Values from experiment

## AgInSe2
Lab-measured results
electron mobility: 200 cm²/(V s)

## Ga0.12In0.88P0.75As0.25 (film, epitaxial layer on InP, 300 K)
Lab-measured results
electron mobility: 4030 cm²/(V s)

## Ga0.85Al0.15Sb (polycrystal, n-type, Te-doped, apparent mobility, Hall, 300 K)
Lab-measured results
electron mobility: 200 cm²/(V s)

## Ga0.25In0.75As0.50P0.50 (film, 6e+14 carriers per cm³, Hall, 300 K)
Lab-measured results
electron mobility: 6400 cm²/(V s)

## PbS (purest available material, drift, 300 K)
Lab-measured results
electron mobility: 800 cm²/(V s)

## GaN (film, NH3-MBE layer, dislocation density about 5e8 cm-2, 298 K)
Lab-measured results
electron mobility: 966 cm²/(V s)

## HgS (cinnabar, natural crystal, maximum value, along c, 300 K)
Lab-measured results
electron mobility: 30 cm²/(V s)

## GaAs (film, 1e+15 carriers per cm³, undoped LPE layer, 28.5 um thick, Hall, 300 K)
Lab-measured results
electron mobility: 8300 cm²/(V s)

## PbTe (film, n-type doped epitaxial layer, conductivity 1183 S/cm, 298 K)
Lab-measured results
electron mobility: 1250 cm²/(V s)

## ZnO (film, Al-doped, sputtered at 300 C, before annealing)
Lab-measured results
electron mobility: 42 cm²/(V s)

## SiC (P63mc, film, 1e+16 carriers per cm³, 4H, n-type epitaxial layer, in the basal plane, Hall, 300 K)
Lab-measured results
electron mobility: 790 cm²/(V s)

## GaAs (impurity concentration 1e14 cm-3, 300 K)
Lab-measured results
electron mobility: 7000 cm²/(V s)